Experimental results

Measurements on TiO2 (I41/amd, anatase, 273 K) yield a density of 3.881 g/cm³.

Measurements on Cu3(IO3)6(H2O)2 (bellingerite) yield a density of 4.872 g/cm³.

By experiment, one obtains for U8O19 (monoclinic) a density of 11.34 g/cm³.

Measurements on S (α, 369.15 K) yield a density of 2.03 g/cm³.

By experiment, one obtains for MgHAsO4(H2O)4 (brassite) a density of 2.28 g/cm³.

By experiment, one obtains for La2Be2O5 a density of 6.061 g/cm³.

By experiment, one obtains for PrSBr (Pbca, α, CeSI type, orthorhombic) a density of 5.01 g/cm³.

By experiment, one obtains for Ca(Dy0.5Ta0.5)O3 (perovskite-type) a density of 6.595 g/cm³.

By experiment, one obtains for MnSi a density of 5.88 g/cm³.

Measurements on SmBe13 yield a density of 3.227 g/cm³.

By experiment, one obtains for ScCl3 (298 K) a density of 2.4 g/cm³.

Measurements on LiI (298 K) yield a density of 4.061 g/cm³.